Values from experiment

CaBr2 (298 K) was studied experimentally, and its heat capacity equals 75 J/(mol K).